Measured properties

formula & method & unit cell \\
\hline
CoTe2 (C18) & experiment & a = 5.328 Å, b = 6.31 Å, c = 3.875 Å \\
K0.70Na0.36Ca0.01Cu6.97Fe0.02Al0.98Si9O24(OH)6(H2O)3.09 (ajoite) & experiment & a = 13.637 Å, b = 14.507 Å, c = 13.62 Å \\